Reported measurements

When Si ((111) face) is measured, the work function is 4.74 eV.

Researchers measured ZrC (2000 K) and found that its work function is 3.64 eV.

When SrB6 (Richardson work function) is measured, the work function is 2.67 eV.

Researchers measured Pb ((111) face) and found that its work function is 4.05 eV.

Researchers measured Pd (electrocatalyst sample) and found that its work function is 5.19 eV.

Researchers measured Cr (in vacuum) and found that its work function is 4.5 eV.

Researchers measured Rb and found that its work function is 2.2 eV.

Researchers measured LaB6 ((110) face, clean, bulk B/La = 5.86, 298 K) and found that its work function is 2.65 eV.

When C is measured, the work function is 4.7 eV.

Researchers measured Au ((100) face) and found that its work function is 5.22 eV.

When Ag ((100) face) is measured, the work function is 4.18 eV.

When AgI (F-43m, γ, sphalerite) is measured, the work function is 3.9 eV.